Li2PbSiS4 is a semiconductor with an energy gap of 2.51 eV.

The energy gap in Ag2PbSiS4 amounts to 1.87 eV.